TiB2 (hexagonal) | experimental | unit cell c = 3.228 Å